Reported measurements

LaSe2 (film, 3.8e+17 carriers per cm³, p-type, selenized at 600 C, on sapphire, Hall) by measurement -> hole mobility 0.64 cm²/(V s)
CoSb3 (2.6e+17 carriers per cm³, skutterudite, 298 K) by measurement -> hole mobility 2780 cm²/(V s)
GaN (wurtzite) by measurement -> hole mobility 30 cm²/(V s)
BN (hexagonal) by measurement -> hole mobility 20 cm²/(V s)
InP (Fe-doped, 300 K) by measurement -> hole mobility 150 cm²/(V s)
CrSi2 (P6222, CrSi2 type, hexagonal, 300 K) by measurement -> hole mobility 10 cm²/(V s)
GaAs (doping 1e15 cm-3, 300 K) by measurement -> hole mobility 400 cm²/(V s)
SiC (P63mc, 1e+16 carriers per cm³, 6H, p-type, acceptor doping 1e16 cm-3, 300 K) by measurement -> hole mobility 90 cm²/(V s)